In the laboratory, ZnO (at 589 nm, hexagonal, along c) shows a refractive index of 2.0199.